According to lab measurements, KAlSi3O8 (orthoclase, for Na) has an activation energy of diffusion of 220 kJ/mol.

In the laboratory, Mg (polycrystal, for Fe, 673 to 873 K) shows an activation energy of diffusion of 88.8 kJ/mol.

In the laboratory, Fe0.9087Cr0.0913 (polycrystal, for Fe, 1173 to 1313 K) shows an activation energy of diffusion of 237.4 kJ/mol.

In the laboratory, Fe (fcc, for Ni) shows an activation energy of diffusion of 281 kJ/mol.

In the laboratory, Fe (α, for Sb, 1040 to 1173 K) shows an activation energy of diffusion of 270 kJ/mol.

In the laboratory, Fe0.951Mn0.049 (polycrystal, for Mn, 983 to 1573 K) shows an activation energy of diffusion of 229.4 kJ/mol.

According to lab measurements, Fe0.97Sb0.03 (chemical diffusion, for Sb, 973 to 1223 K) has an activation energy of diffusion of 228 kJ/mol.

According to lab measurements, Be (chemical diffusion, dilute solute, for Fe, 1073 to 1373 K) has an activation energy of diffusion of 226.1 kJ/mol.

According to lab measurements, Al0.98Ag0.02 (chemical interdiffusion coefficient, for Ag, 773 to 868 K) has an activation energy of diffusion of 128.95 kJ/mol.

In the laboratory, Al (for Zn, 438 to 918 K) shows an activation energy of diffusion of 118 kJ/mol.

In the laboratory, Ni (polycrystal, for Ni, 1323 to 1633 K) shows an activation energy of diffusion of 284.7 kJ/mol.

In the laboratory, Fe (fcc, for Mn) shows an activation energy of diffusion of 282 kJ/mol.

According to lab measurements, Co (for Co) has an activation energy of diffusion of 283.4 kJ/mol.

According to lab measurements, Ti (film, 7 nm barrier film between Cu and Si, for Cu) has an activation energy of diffusion of 110 kJ/mol.

In the laboratory, Fe (Im-3m, α (bcc), for N) shows an activation energy of diffusion of 76 kJ/mol.

According to lab measurements, Na2CaMg5Si8O22(OH)2 (richterite, diffusion of water, for H2O) has an activation energy of diffusion of 157 kJ/mol.